| formula | birefringence, experimental |
|---|---|
| KNbO3 | 0.1478 |
| CaTiSiO5 (at 589 nm, sphene) | 0.142 |
| KAlSi3O8 (at 589 nm, microcline) | 0.007 |
| FeSiO3 (at 589 nm, orthoferrosilite, natural mineral, gamma minus alpha) | 0.022 |
| SiO2 (low tridymite) | 0.003 |
| LiAlPO4F (amblygonite) | 0.02 |
| Al2SiO5 (at 589 nm, sillimanite, gamma minus alpha) | 0.02 |
| MnPO4 (at 589 nm, purpurite) | 0.07 |
| K2MnF4 (at 632.8 nm, 300 K) | 0.0042 |
| As2S3 (at 589 nm, orpiment) | 0.6 |
| AlPO4(H2O)2 (Pbca, at 589 nm, variscite) | 0.03 |
| CaBePO4(OH) (hydroxylherderite) | 0.03 |
| Mg2SiO4 (Pnma, at 589 nm, forsterite) | 0.035 |
| SiO2 (P6222, at 589 nm, high quartz) | 0.007 |
| GdCa4O(BO3)3 (at 1064 nm) | 0.033 |
| Pb5Cu4Cl10O4(H2O)6 (pseudoboleite, optically negative) | 0.032 |
| CdSe (P63mc, wurtzite, group birefringence of THz pulse, about 0.2-1.7 THz, ne > no) | 0.1107 |
| ZrSiO4 (I41/amd, at 589 nm, zircon) | 0.058 |
| CaCO3 (chalk pigment) | 0.172 |
| Al2Be3Si6O18 (beryl, emerald variety, optically negative, natural stones) | 0.006 |
| CaMg(CO3)2 (at 589 nm, dolomite, uniaxial negative) | 0.179 |
| SiO2 (at 589 nm, quartz) | 0.01 |
| ZnGeP2 (long-wavelength infrared) | 0.0397 |
| CaCO3 (R-3c, at 589 nm, calcite, uniaxial negative) | 0.172 |